Reported measurements

- LaOFeAs (Fe sublattice, spin-density wave): magnetic order (lab-measured) antiferromagnetic
- Pt0.68Fe0.32 (ground state, becomes ferromagnetic above about 112 K): magnetic order (lab-measured) antiferromagnetic